Measured properties

Q: What unit cell has been measured for HCl(H2O)2 (monoclinic)?
A: a = 3.99 Å, b = 12.06 Å, c = 6.7 Å.

Task: give the experimental result for BaTiSi3O9 (P-6c2, benitoite).
Answer: unit cell a = 6.641 Å, c = 9.758 Å